Na2CO3 (I) by measurement -> melting point 1127 K